Measured properties

As measured, Na21Mg(SO4)10Cl3 (I4132, d'ansite) is found to have a unit cell of a = 15.95 Å.